compound, source, linear thermal expansion coefficient [10⁻⁶/K]
"YAl3(BO3)4 (R32, along a)", measured, 3.88
"TlBr (Pm-3m, 300 K)", measured, 52.5